Reported measurements

Measurements on LiAl(SiO3)2 (spodumene, diopside type) yield a unit cell of a = 9.45 Å, b = 8.39 Å, c = 5.21 Å.

Measurements on Bi2Sr2CaCu2O8 (orthorhombic, unspecified oxygen excess) yield a unit cell of a = 5.41 Å.

Measurements on Ce (α, face-centered cubic, 77 K) yield a unit cell of a = 4.85 Å.

Measurements on ZrC (fcc) yield a unit cell of a = 4.68 Å.

By experiment, one obtains for CdI2 (P-3m1) a unit cell of a = 4.24 Å, c = 6.86 Å.

By experiment, one obtains for Pb2La8Si6O26 (apatite) a unit cell of a = 9.71 Å, c = 7.2 Å.

Measurements on Y6Fe23 (Fm-3m, powder, Th6Mn23 type) yield a unit cell of a = 12.07 Å.

Measurements on ZnY6Si2S14 (hexagonal) yield a unit cell of c = 5.64 Å.